{"formula": "Sb (vacuum distilled, 293 K)", "source": "lab-measured", "density [g/cm³]": 6.618}
{"formula": "IrPSe (pyrite type, ordered, 298 K)", "source": "lab-measured", "density [g/cm³]": 10.3}
{"formula": "Cu2SiS3 (monoclinic, from X-ray cell)", "source": "lab-measured", "density [g/cm³]": 3.924}
{"formula": "Ge (298 K)", "source": "lab-measured", "density [g/cm³]": 5.313}
{"formula": "Au5Sn (ζ', hcp)", "source": "lab-measured", "density [g/cm³]": 17.08}
{"formula": "(NH4)3AlF6 (cubic, 298 K)", "source": "lab-measured", "density [g/cm³]": 1.78}
{"formula": "Sm", "source": "lab-measured", "density [g/cm³]": 7.55}
{"formula": "CaTi2O4(OH)2 (kassite)", "source": "lab-measured", "density [g/cm³]": 3.42}